Nickel trialuminide (NiAl₃) is metallic, so its band gap is 0 eV.

For hafnium trialuminide, the band gap is zero.